Measured properties

FeO (powder, highest Fe content, quenched, 298 K) was studied experimentally, and its unit cell equals a = 4.309 Å.